Measured properties

composition, source, linear thermal expansion coefficient [10⁻⁶/K]
"Nb2AlC (211 MAX phase, along c)", lab-measured, 6.8
Pt, lab-measured, 9
"In (average over axes, 100 K)", lab-measured, 25
"Zn (P63/mmc, polycrystal, hcp, 295 K)", lab-measured, 27